Reported measurements

Experiment gives Np3S5 (site I, for Np, 4.2 K) a quadrupole splitting of 2 mm/s.

Experiment gives Sr2Fe1.04Ru0.96O6 (Pnma, polycrystal, Fe3+ major subspectrum, above 90 K, wide distribution, for Fe) a quadrupole splitting of 0.4 mm/s.

Experiments find that CuFe2O4 (powder, tetragonal spinel, A site, magnetic sextet, for Fe, 298 K) has a quadrupole splitting of 0.03 mm/s.

Experiment gives Sn2F6 (α, Sn(II) site, for Sn) a quadrupole splitting of 0.493 mm/s.